| formula | transition pressure [kbar], experimental |
|---|---|
| Ce (Fm-3m, to isostructural Fm3m phase) | 8 |
| NiSO4 (V, to NiSO4 VI, read from phase diagram, 593 K) | 81 |
| CuI (rhombohedral, to tetragonal, approximate) | 40 |